Measured properties

When Fe3Al2(SiO4)3 (Ia-3d, almandite garnet) is measured, the density is 4.25 g/cm³. Researchers measured KAl3Si3O10(OH)2 and found that its density is 2.78 g/cm³. Researchers measured MnAl2Si2O6(OH)4 (Ccce, carpholite, calculated from X-ray cell) and found that its density is 3.031 g/cm³. When Ba26B12Si5N27 (orthorhombic, calculated from X-ray cell) is measured, the density is 4.62 g/cm³. When CaB6O10 (P21/c, X-ray density) is measured, the density is 2.546 g/cm³. Researchers measured Pb2(CO3)(S2O3) (fassinaite, calculated from lattice parameters) and found that its density is 5.947 g/cm³. When Ni3(PO4)2(H2O)8 (C2/m, arupite, calculated from X-ray cell) is measured, the density is 2.85 g/cm³. Researchers measured Y2FeSbO7 (Fd-3m, powder, pyrochlore) and found that its density is 5.811 g/cm³. When SrNi0.5W0.5O3 (perovskite, from unit-cell volume) is measured, the density is 6.981 g/cm³. When Pu is measured, the density is 19.3 g/cm³. Researchers measured Ag4Pb20Sb14As10S58 (parasterryite, calculated from X-ray cell) and found that its density is 5.753 g/cm³. When FeAl2(PO4)2(OH)2(H2O)6 (vauxite) is measured, the density is 2.4 g/cm³. Researchers measured Mn3Al2(SiO4)3 (spessartine garnet) and found that its density is 4.2 g/cm³. When Zr2Be17 is measured, the density is 3.081 g/cm³. Researchers measured W20O58 (β, theoretical (X-ray) density) and found that its density is 7.16 g/cm³. When H2(UO2)2(AsO4)2(H2O)8 (P4/nmm, troegerite, synthetic) is measured, the density is 3.55 g/cm³. When Na2BeSi2O6 (Fdd2, chkalovite, measured specific gravity) is measured, the density is 2.662 g/cm³. Researchers measured MgPtCl6(H2O)6 and found that its density is 2.692 g/cm³. Researchers measured PCl5 (tetragonal) and found that its density is 2.11 g/cm³. When TiO2 (P42/mnm, rutile, initial density before shock) is measured, the density is 4.25 g/cm³. When Mg2(UO2)(CO3)3(H2O)18 (P21/c, bayleyite) is measured, the density is 2.05 g/cm³. Researchers measured BaNdSn2S6 (orthorhombic, calculated from X-ray cell) and found that its density is 5.036 g/cm³. When NaCa2Si3O8(OH) (pectolite) is measured, the density is 2.8 g/cm³. Researchers measured KCl (220 K) and found that its density is 2.0026 g/cm³. When LiOH(H2O) (293 K) is measured, the density is 1.51 g/cm³. When BaCa(CO3)2 (barytocalcite, X-ray density) is measured, the density is 3.72 g/cm³. Researchers measured Zr2Si1.8Se1.99 (tetragonal) and found that its density is 5.81 g/cm³. When As2O3 (monoclinic) is measured, the density is 4.14 g/cm³. Researchers measured MnV2O4 (Fd-3m, cubic spinel) and found that its density is 4.76 g/cm³. When NiAs (P63/mmc, nickeline, from specific gravity of mineral) is measured, the density is 7.8 g/cm³. Researchers measured Ca (printed as specific gravity) and found that its density is 1.57 g/cm³. When Al(OH)3 (P21/c, bayerite) is measured, the density is 2.53 g/cm³.